Values from experiment

formula, source, density [g/cm³]
"C (P63/mmc, graphite, specific gravity of mineral)", measured, 2.2
RuBr3 (hexagonal), measured, 5.3
K2Ti6O13 (whiskers), measured, 3.3
"Pb (commercial purity, typical value)", measured, 11.35